Measured properties

According to lab measurements, Cs (heat of sublimation at 25 C, 298 K) has a cohesive energy of 19 kcal/mol.
According to lab measurements, Sb (atomisation enthalpy at 300 K, 300 K) has a cohesive energy of 63 kcal/mol.
According to lab measurements, Am (enthalpy of atomisation at 298 K, 298.15 K) has a cohesive energy of 67.9 kcal/mol.
In the laboratory, W (sublimation enthalpy to monatomic gas at 298 K, 298 K) shows a cohesive energy of 200 kcal/mol.
In the laboratory, Mg (standard sublimation enthalpy) shows a cohesive energy of 33.6 kcal/mol.
In the laboratory, In (enthalpy of sublimation) shows a cohesive energy of 58 kcal/mol.
According to lab measurements, Ar (fcc, heat of sublimation) has a cohesive energy of 1.77 kcal/mol.
In the laboratory, Te (heat of sublimation to monatomic gas, 298 K) shows a cohesive energy of 47 kcal/mol.
In the laboratory, MgBr2 (298 K) shows a cohesive energy of 214 kcal/mol.
In the laboratory, Tm (hcp, heat of sublimation) shows a cohesive energy of 58 kcal/mol.
In the laboratory, ZnI2 (P-3m1, CdI2 type) shows a cohesive energy of 132 kcal/mol.
In the laboratory, Sr (sublimation energy converted to 0 K, 0 K) shows a cohesive energy of 39.2 kcal/mol.
In the laboratory, In shows a cohesive energy of 57 kcal/mol.
In the laboratory, Yb (heat of atomization at 298 K, 298 K) shows a cohesive energy of 40 kcal/mol.
According to lab measurements, B (enthalpy of atomisation at 298 K, 298 K) has a cohesive energy of 135 kcal/mol.
In the laboratory, Co (hcp, heat of sublimation) shows a cohesive energy of 102.1 kcal/mol.
According to lab measurements, Cs (heat of sublimation) has a cohesive energy of 19 kcal/mol.
According to lab measurements, Ni (enthalpy of atomisation at 298 K, 298 K) has a cohesive energy of 102.8 kcal/mol.
In the laboratory, GaAs (four-coordinate structure) shows a cohesive energy of 156 kcal/mol.
According to lab measurements, Tl has a cohesive energy of 43.3 kcal/mol.
In the laboratory, AgBr (Fm-3m, NaCl type) shows a cohesive energy of 118.7 kcal/mol.
In the laboratory, Cu (fcc, sublimation enthalpy to monatomic gas, 298.15 K) shows a cohesive energy of 80.5 kcal/mol.
According to lab measurements, Zr (enthalpy of atomization at 300 K, 300 K) has a cohesive energy of 146 kcal/mol.
According to lab measurements, Ba (Im-3m, bcc, heat of atomization at 25 C, 298 K) has a cohesive energy of 41.74 kcal/mol.
In the laboratory, K (heat of atomization at 298 K, 298 K) shows a cohesive energy of 21.5 kcal/mol.
According to lab measurements, Pr (heat of sublimation at 298 K, 298 K) has a cohesive energy of 85.286 kcal/mol.
In the laboratory, Ca (enthalpy of atomization at 298 K, 298 K) shows a cohesive energy of 42.6 kcal/mol.
According to lab measurements, Xe (solid, at 298.15 K or the melting point, whichever is lower) has a cohesive energy of 3.57 kcal/mol.
According to lab measurements, Ca (enthalpy of formation of gaseous atoms at 298 K, 298 K) has a cohesive energy of 42.5 kcal/mol.
In the laboratory, Ne (solid) shows a cohesive energy of 0.52 kcal/mol.
In the laboratory, Ag (latent heat of vaporization) shows a cohesive energy of 69.4 kcal/mol.
In the laboratory, W (enthalpy of atomization at 298 K, 298 K) shows a cohesive energy of 203.1 kcal/mol.